Reported measurements

- Fe0.9782Ni0.0218 (polycrystal, γ, for Ni): diffusion prefactor D0 (measured) 0.593 cm²/s
- BaO (diffusion of blue colour centres (electron-occupied oxygen vacancies), additively coloured crystals, for O vacancy): diffusion prefactor D0 (measured) 2500 cm²/s
- Mg (P63/mmc, hcp, for Mg, 741 to 900 K): diffusion prefactor D0 (measured) 1.2 cm²/s
- Ge (interstitial solute, for He): diffusion prefactor D0 (measured) 0.0061 cm²/s
- Ag (dilute impurity diffusion, for Au): diffusion prefactor D0 (measured) 0.26 cm²/s
- Ag (fcc, for Hg): diffusion prefactor D0 (measured) 0.079 cm²/s
- CdS (for Au, 773 to 1073 K): diffusion prefactor D0 (measured) 200 cm²/s
- Nb (bcc, tritium, small concentration, for T): diffusion prefactor D0 (measured) 0.00045 cm²/s